Take the bandgap of Bi₂O₃ (α) to be 2.85 eV. The valence and conduction bands of LaPO₄ are separated by 8.7 eV.